CoGa₃ is a metal, with no forbidden gap.

The forbidden gap of GaV is 0 eV, as it is metallic.